What is the energy gap of Mo₂GaC? It has none, as it is a metal. What is the energy gap of Na₂MoO₄? It is 4.57 eV.